Tl2SnS4 (orthorhombic) | experimental | unit cell a = 11.413 Å, b = 4.131 Å, c = 14.753 Å
As (arsenolamprite) | experimental | unit cell a = 3.63 Å, b = 4.45 Å, c = 10.96 Å